Experimental results

- HgF2 (Fm-3m, fluorite, for Hg-F): bond length (experimental) 2.4 Å
- ScB2C2 (oP20, for C-C): bond length (experimental) 1.447 Å